Experimental results

Researchers measured Fe3Si (Fm-3m, D03) and found that its unit cell is a = 5.66 Å.
When (LaS)1.20CrS2 (LaS (Q) subcell of misfit layer compound) is measured, the unit cell is a = 5.94 Å, b = 5.75 Å, c = 11.04 Å.